Values from experiment

TiO2 (rutile, average for natural mineral samples) | measured | density 4.2 g/cm³
CaI2 (298 K) | measured | density 4 g/cm³
Ca10(PO4)6(OH)2 (P63/m, ceramic, apatite, sintered, >99.2%) | measured | density 3.2 g/cm³
Ge (573 K) | measured | density 5.3 g/cm³
Co (P63/mmc, α (hcp), 293 K) | measured | density 8.9 g/cm³
Gd3Al2Ga3O12 (Ce-doped scintillator) | measured | density 6.6 g/cm³
In5Sn0.5S7 (monoclinic) | measured | density 4.9 g/cm³
S (rhombic, specific gravity, water at 0 C = 1) | measured | density 2.1 g/cm³
BiOBr (P4/nmm, tetragonal, E0_1 type) | measured | density 8.1 g/cm³
MgCe2(CO3)4 (P21/c, sahamalite) | measured | density 4.3 g/cm³
CuO (tenorite) | measured | density 6.5 g/cm³
Mg2.28Al5.72Si4O17.72(OH)2.28 (yoderite) | measured | density 3.3 g/cm³
CsCl (initial density of shock-compression sample) | measured | density 4 g/cm³
Ce2O3 (288 to 298 K) | measured | density 6.9 g/cm³
Al6(AsO4)3(OH)9(H2O)13 (penberthycroftite, monoclinic, calculated from X-ray cell, 100 K) | measured | density 2.2 g/cm³
GdB66 (cubic) | measured | density 2.7 g/cm³
NiCl2(H2O)6 (C2/m) | measured | density 1.9 g/cm³
W (cubic, 1473 K) | measured | density 19 g/cm³
Rb (293 K) | measured | density 1.5 g/cm³
BePo (F-43m, sphalerite) | measured | density 7.3 g/cm³
Al8V5 (I-43m, gamma-brass, Cu5Zn8 type) | measured | density 4 g/cm³
Ta11Ge4Te22 (orthorhombic, calculated from X-ray cell) | measured | density 8.8 g/cm³
Pt0.95Au0.05 | measured | density 21 g/cm³
LaSc3(BO3)4 (C2/c, monoclinic, undoped) | measured | density 3.8 g/cm³
PuO2 (face-centred cubic, theoretical (X-ray) density) | measured | density 11 g/cm³
MgO | measured | density 3.5 g/cm³
HCl (cubic, 98.36 K) | measured | density 1.5 g/cm³
HfSi2 (rhombic, theoretical density from lattice) | measured | density 8 g/cm³
CuNb2O6 | measured | density 5.6 g/cm³
N2H5Cl (solid, 298 K) | measured | density 1.5 g/cm³
MnO(OH) (P21/c, manganite, calculated from X-ray cell) | measured | density 4.4 g/cm³
Mg2(B6O7(OH)6)2(H2O)9 (mcallisterite, calculated from X-ray cell) | measured | density 1.9 g/cm³